Measurements on AsI3 (at 589 nm, hexagonal, approximate, in the basal plane) yield a refractive index of 2.59.

Measurements on Cu2As2O7(H2O)3 (at 589 nm, geminite, least principal value) yield a refractive index of 1.656.

By experiment, one obtains for Zr(SO4)2(H2O)4 (Fddd, at 589.3 nm, orthorhombic, least principal value) a refractive index of 1.614.

Measurements on CoSeO4(H2O)6 (at 589 nm, monoclinic) yield a refractive index of 1.5225.

By experiment, one obtains for BeO (at 589 nm, bromellite (β, hexagonal), along c) a refractive index of 1.733.

By experiment, one obtains for ZnS (uniaxial form, typical value, in the basal plane) a refractive index of 2.354.

By experiment, one obtains for Zr(SO4)2(H2O)4 (at 589 nm, zircosulfate, middle principal value) a refractive index of 1.644.

Measurements on Be3Al2Si6O18 (at 589 nm, beryl, emerald variety, along c) yield a refractive index of 1.577.

By experiment, one obtains for Na2Si2Al2O8(H2O) (at 589 nm, greatest principal value) a refractive index of 1.508.

Measurements on Ge (infrared, near transmission peak) yield a refractive index of 4.

Measurements on ZrSiO4 (I41/amd, at 589 nm, zircon, in the basal plane) yield a refractive index of 1.9255.

Measurements on VO2 (at 3400 nm, probably evaporated film) yield a refractive index of 2.76.

By experiment, one obtains for Mn2(AsO4)(OH) (at 589 nm, sarkinite, least principal value) a refractive index of 1.78.

Measurements on SiO2 (at 28650 nm, α-quartz, along c) yield a refractive index of 3.597.

Measurements on GaAs (film, visible) yield a refractive index of 3.8.

By experiment, one obtains for Pb5(AsO4)3Cl (at 589 nm, mimetesite, in the basal plane) a refractive index of 2.147.

Measurements on NaCaAlF6(H2O) (at 589 nm, least principal value) yield a refractive index of 1.411.

By experiment, one obtains for ZrTe2 (at 589 nm, only one index listed) a refractive index of 3.13.

By experiment, one obtains for SiO2 (at 589 nm, β-quartz, in the basal plane) a refractive index of 1.5329.

By experiment, one obtains for MgFe4(SO4)6(OH)2(H2O)20 (at 589 nm, magnesiocopiapite, least principal value) a refractive index of 1.51.

By experiment, one obtains for BeSeO4(H2O)4 (at 486 nm, orthorhombic, least principal value) a refractive index of 1.4725.

Measurements on ZnTe (at 570 nm, cubic, -43m) yield a refractive index of 3.1.

By experiment, one obtains for (NH4)2Ni(SO4)2(H2O)6 (at 589 nm, least principal value) a refractive index of 1.4949.

Measurements on TeO2 (at 589 nm, tellurite, greatest principal value) yield a refractive index of 2.35.